Laboratory data

compound	magnetic order (measured)
Pb(Co0.5W0.5)O3 (perovskite)	antiferromagnetic
Pt0.72Fe0.28 (k = [1/2 1/2 0] and [1/2 0 0] reflections together at low temperature)	antiferromagnetic
CaMnSiO4 (Pnma, olivine)	antiferromagnetic
SrFe2As2 (spin density wave, orthorhombic low-temperature phase)	antiferromagnetic
LiMnPO4 (Pnma, olivine)	antiferromagnetic
Ca3Mn2Ge3O12 (tetragonal garnet)	antiferromagnetic
Cd2Os2O7 (Fd-3m, pyrochlore)	antiferromagnetic
Pb(Fe0.5Nb0.5)O3 (powder, canted, weak residual moment)	antiferromagnetic
FeCl2 (anhydrous)	antiferromagnetic
FeF3 (FeF3 type, hexagonal)	antiferromagnetic
Mn0.78Pd0.22 (γ, disordered alloy)	antiferromagnetic
Bi0.8Ba0.2Fe0.8Ti0.2O3 (collinear)	antiferromagnetic
Ba2FeReO6 (polycrystal, cubic double perovskite)	ferrimagnetic
CeIr3Si2 (below second transition at 3.3 K)	ferrimagnetic
PrMn2Ge2	ferromagnetic
Sr2FeReO6 (B-site ordered perovskite)	ferrimagnetic